| formula | Knoop hardness [kgf/mm²], measured |
|---|---|
| TiC | 3100 |
| KCl (along <110>) | 7.2 |
| AlN (ceramic) | 1200 |
| NaF | 60 |
| MnSe (Fm-3m, (011) face, α, NaCl type, along [1-11]) | 54 |
| ZnS | 220 |
| CdSe | 65 |
| ZnS | 250 |